Experimental results

As measured, InN (film, 4.8e+20 carriers per cm³, n-type, on sapphire) is found to have an electron mobility of 38 cm²/(V s). As measured, ZnO (undoped, resistivity 7-30 ohm cm, drift, 298 K) is found to have an electron mobility of 125 cm²/(V s). As measured, InP (4.3e+07 carriers per cm³, Fe-doped semi-insulating, annealed 900 C 10 h, cooled 6 C/min, Hall, 298 K) is found to have an electron mobility of 3266 cm²/(V s). TiO2 (P42/mnm, rutile, low defect density, terahertz mobility, along c, 298 K) was studied experimentally, and its electron mobility equals 8 cm²/(V s).